Laboratory data

| compound | defect level above the valence band [meV], experimental |
|---|---|
| SiC (P63mc, 4H, acceptor, for B, 77 K) | 647 |
| Ga0.47In0.53As (film, 1.4e+17 carriers per cm³, deep acceptor, Fe3+/Fe2+, p-type Zn-doped LPE layer on InP:Fe, for Fe) | 150 |
| GaAs (acceptor on As site, ground state, for Si) | 35.2 |
| ZnSe (shallow acceptor, LPE-grown, for N) | 111 |
| SiC (P63mc, 4H, acceptor, cubic site, for Al) | 191 |
| SiC (film, 4H, acceptor, shallower level, extrapolated to zero doping, for Al) | 220 |
| Ge (acceptor, 0/-, substitutional, for In) | 12 |
| Ga0.47In0.53As (film, acceptor, for Fe) | 150 |
| GaP (acceptor, P site, for Ge) | 265 |
| ZnSe (film, acceptor, from donor-acceptor pair zero-phonon line, for As, 4.2 K) | 110 |
| GaN (film, shallow acceptor, approximate, from free-to-acceptor band, for Mg, 80 K) | 190 |
| SiC (F-43m, 3C, acceptor, cubic site, for Al) | 254 |
| SiC (6H, acceptor, average, for Al) | 220 |
| GaAs (acceptor, Cd-doped 4e16 cm-3, taking gap as 1.521 eV, for Cd, 20 K) | 34.5 |
| GaN (film, acceptor; from conduction band-to-acceptor peak, for Mg, 60 K) | 224 |
| Si (acceptor, for B) | 44.5 |